Experimental results

ZnS (cubic, 302 K) was studied experimentally, and its elastic constant C44 equals 45.1 GPa.